CaI2 (CdI2 type, 298 K) | measured | standard entropy 34.72 cal/(mol K)
CsF (298 K) | measured | standard entropy 21.1 cal/(mol K)
Fe0.95O (298 K) | measured | standard entropy 13.4 cal/(mol K)
Fe (α, 298 K) | measured | standard entropy 6.491 cal/(mol K)